CeB6 (Pm-3m, CaB6 type, for Ce-B) by measurement -> bond length 3.051 Å
FeAsS (P21/c, arsenopyrite, for As-S) by measurement -> bond length 2.3 Å
Ne (solid, for Ne-Ne) by measurement -> bond length 3.2 Å
TiO2 (I41/amd, anatase, shorter of two Ti-O distances, for Ti-O, 298 K) by measurement -> bond length 1.9338 Å
CdBr2 (CdX2 type (layered), for Cd-Br) by measurement -> bond length 2.782 Å
Ba(N3)2 (first azide ion, one bond, for N-N) by measurement -> bond length 1.168 Å
Ni5As2 (P63cm, Pd5Sb2 type, for Ni-As) by measurement -> bond length 2.2 Å
Xe (fcc, for Xe-Xe) by measurement -> bond length 4.335 Å
LaMo6S8 (average M-M distance within the M6 cluster, for Mo-Mo) by measurement -> bond length 2.687 Å
Be(NO3)2(H2O)4 (I-42d, for Be-O) by measurement -> bond length 1.616 Å
CaSO4(H2O)2 (gypsum, for S-O) by measurement -> bond length 1.459 Å
SiO2 (quartz, for Si-O) by measurement -> bond length 1.61 Å
Cr2O3 (for Cr-O) by measurement -> bond length 2.01 Å
HfO2 (monoclinic, third type II bond of HfO7 polyhedron, for Hf-O) by measurement -> bond length 2.202 Å
U (Im-3m, γ, bcc, for U-U, 1078 K) by measurement -> bond length 3.052 Å
KBH4 (deuterated sample KBD4, for B-H) by measurement -> bond length 1.219 Å
Ba1.14Mo8O16 (triclinic, Mo(1)-O(3), distorted clusters, for Mo-O) by measurement -> bond length 1.931 Å
CsBr (for Cs-Br) by measurement -> bond length 3.716 Å
CrCl2 (Pnnm, for Cr-Cl) by measurement -> bond length 2.375 Å
UB12 (Fm-3m, cubic, for U-B) by measurement -> bond length 2.79 Å
Mg5.53Fe1.47Si8O22(OH)2 (Pnma, anthophyllite, mean over T1A tetrahedron, for Si-O) by measurement -> bond length 1.62 Å
SeNiO3 (Pnma, powder, orthorhombic perovskite, average over NiO6 octahedron, for Ni-O, 298 K) by measurement -> bond length 2.114 Å
Eu1.91Ce0.09Cu0.99Ni0.01O4 (I4/mmm, polycrystal, T', annealed in Ar, oxygen content nominal, for Cu-O) by measurement -> bond length 1.9521 Å
CuPbAsS3 (seligmannite, shortest, Pb(2) site, for Pb-S) by measurement -> bond length 2.89 Å